[measured] Fe3O4 (magnetite, hydrothermal, 100 MPa water, for O, 773 to 1073 K): activation energy of diffusion = 188.3 kJ/mol
[measured] Cu (for Cu): activation energy of diffusion = 210 kJ/mol
[measured] Ge (for Bi): activation energy of diffusion = 239 kJ/mol
[measured] Al0.515Ni0.485 (polycrystal, for Co, 1323 to 1623 K): activation energy of diffusion = 250.8 kJ/mol
[measured] MgO (for O): activation energy of diffusion = 259 kJ/mol
[measured] Sn (single crystal and polycrystal, for Co, 413 to 490 K): activation energy of diffusion = 92.1 kJ/mol
[measured] SiO2 (amorphous, vitreous silica, molecular diffusion, D = D'T exp(-Q/RT), for H2): activation energy of diffusion = 36 kJ/mol
[measured] Ni (chemical diffusion, 0-5 at.% W, for W, 1373 to 1573 K): activation energy of diffusion = 294.8 kJ/mol
[measured] UO2 (for O): activation energy of diffusion = 273 kJ/mol
[measured] Co0.799Ni0.201 (chemical interdiffusion, for Ni, 1153 to 1573 K): activation energy of diffusion = 295.2 kJ/mol
[measured] InAs (for Cd, 900 to 1200 K): activation energy of diffusion = 112 kJ/mol
[measured] ZrN (δ, N composition range varies with temperature, for N, 1623 to 1973 K): activation energy of diffusion = 251.2 kJ/mol
[measured] Y (for Y, along c, 1173 to 1573 K): activation energy of diffusion = 252.5 kJ/mol
[measured] Mo2Zr (chemical interdiffusion, for Mo, 1093 to 1718 K): activation energy of diffusion = 232.8 kJ/mol
[measured] La (polycrystal, γ, for La, 1151 to 1183 K): activation energy of diffusion = 125.2 kJ/mol
[measured] Ni3Al (Pm-3m, L1_2, for Ni): activation energy of diffusion = 303 kJ/mol